[measured] Be(NO3)2(H2O)3 (approximate): melting point = 60 °C
[measured] H2S2O7: melting point = 35.07 °C
[measured] Cu2GeSe3: melting point = 770 °C
[measured] NiO: melting point = 2000 °C
[measured] Pt: melting point = 1779 °C
[measured] LaZn3: melting point = 960 °C
[measured] CrSi2: melting point = 1570 °C
[measured] MnSiO3 (rhodonite): melting point = 1270 °C
[measured] BaO (relative to alumina at 2042 C): melting point = 2010 °C
[measured] LiMnCl3 (congruent): melting point = 565 °C
[measured] SnTe (Fm-3m, NaCl type): melting point = 800 °C
[measured] RuSi: melting point = 1800 °C